Values from experiment

When PbO (with Pt, 300 K) is measured, the Schottky barrier for electrons is 0.95 eV.